Values from experiment

Experiments find that Er (cph) has a unit cell of a = 3.56 Å. Experiment gives Rb2LiFeF6 (Fm-3m, cubic elpasolite, high-pressure form) a unit cell of a = 8.244 Å.